Eu2O3 (monoclinic) by measurement -> density 7.954 g/cm³